Experimental results

Measurements on B4C (R-3m, 298.15 K) yield a formation enthalpy of -71 kJ/mol.
Measurements on HfO2 yield a formation enthalpy of -1110 kJ/mol.
Measurements on TiO2 (tetragonal, 298 K) yield a formation enthalpy of -945 kJ/mol.
By experiment, one obtains for TiO2 (298 K) a formation enthalpy of -911 kJ/mol.